Experimental results

Q: What heat of fusion has been measured for Fe2SiO4 (fayalite)?
A: 89.3 kJ/mol.

Task: give the experimental result for LiOH.
Answer: heat of fusion 20.1 kJ/mol

Q: What heat of fusion has been measured for CoO?
A: 50.24 kJ/mol.

Task: give the experimental result for Ag0.382Zn0.618 (γ).
Answer: heat of fusion 7.79 kJ/mol

Task: give the experimental result for OsO4.
Answer: heat of fusion 14.28 kJ/mol

Task: give the experimental result for V.
Answer: heat of fusion 21.1 kJ/mol

Task: give the experimental result for Ba(PO3)2.
Answer: heat of fusion 57.21 kJ/mol

Task: give the experimental result for Al2O3 (hexagonal).
Answer: heat of fusion 107 kJ/mol

Task: give the experimental result for PH3.
Answer: heat of fusion 1.1 kJ/mol

Task: give the experimental result for Pb (Fm-3m, fcc).
Answer: heat of fusion 4.81 kJ/mol

Q: What heat of fusion has been measured for OsO4 (white)?
A: 9.625 kJ/mol.

Task: give the experimental result for WO3 (tet3).
Answer: heat of fusion 73.4 kJ/mol

Q: What heat of fusion has been measured for InBr (orthorhombic)?
A: 24.3 kJ/mol.

Q: What heat of fusion has been measured for TlF (tetragonal)?
A: 13.87 kJ/mol.

Task: give the experimental result for HgBr2 (Cmc21).
Answer: heat of fusion 17.91 kJ/mol

Task: give the experimental result for LiNO3.
Answer: heat of fusion 25.9 kJ/mol

Task: give the experimental result for Ag2SO4 (hexagonal).
Answer: heat of fusion 18 kJ/mol

Q: What heat of fusion has been measured for Li?
A: 3.02 kJ/mol.

Task: give the experimental result for Sn (I41/amd, white tin).
Answer: heat of fusion 7.071 kJ/mol

Task: give the experimental result for Mg (P63/mmc, hcp).
Answer: heat of fusion 9.04 kJ/mol

Q: What heat of fusion has been measured for WF6?
A: 4.1 kJ/mol.

Q: What heat of fusion has been measured for Co(NO3)2(H2O)6?
A: 41.4 kJ/mol.

Task: give the experimental result for Bi2O3.
Answer: heat of fusion 14.7 kJ/mol

Q: What heat of fusion has been measured for LaF3?
A: 55.9 kJ/mol.

Task: give the experimental result for Cs2SO4.
Answer: heat of fusion 40.2 kJ/mol

Q: What heat of fusion has been measured for Ca?
A: 8.7 kJ/mol.

Task: give the experimental result for Fe.
Answer: heat of fusion 15.4 kJ/mol

Task: give the experimental result for AlCl3 (465.6 K).
Answer: heat of fusion 35.56 kJ/mol

Q: What heat of fusion has been measured for Se?
A: 6.7 kJ/mol.

Task: give the experimental result for AgNO3.
Answer: heat of fusion 11.72 kJ/mol

Q: What heat of fusion has been measured for NaNO3?
A: 14.73 kJ/mol.

Q: What heat of fusion has been measured for Na2B4O7 (triclinic)?
A: 81.2 kJ/mol.